- Al2O3 (corundum, along c): linear thermal expansion coefficient (measured) 8 10⁻⁶/K
- Mg2Al4Si5O18 (ceramic, cordierite, average): linear thermal expansion coefficient (measured) 2 10⁻⁶/K
- HfC (Fm-3m, NaCl type): linear thermal expansion coefficient (measured) 6.7 10⁻⁶/K
- Sb (313 K): linear thermal expansion coefficient (measured) 12 10⁻⁶/K
- Ag2SO4(NH3)4 (P-421c, in the basal plane, 273 K): linear thermal expansion coefficient (measured) 22 10⁻⁶/K
- RbCl (Fm-3m, NaCl structure, 800 K): linear thermal expansion coefficient (measured) 51 10⁻⁶/K
- Zr (P63/mmc, hcp): linear thermal expansion coefficient (measured) 6 10⁻⁶/K
- CrOBr (along c, 78 to 300 K): linear thermal expansion coefficient (measured) 8 10⁻⁶/K